Experiments find that Al2O3 (ceramic, 99.9% purity, 293 K) has a thermal conductivity of 38.9 W/(m K).